[experimental] Fe1.04Se (β, 298.15 K): formation enthalpy = -69.6 kJ/mol
[experimental] MgO (298 K): formation enthalpy = -612 kJ/mol
[experimental] ZrO2 (298 K): formation enthalpy = -1100 kJ/mol
[experimental] TlCl (298 K): formation enthalpy = -205.2 kJ/mol